| Material | Band gap (eV) |
|---|---|
| magnesium metasilicate | 8.8 |
| PbO (tetragonal) | 1.9 |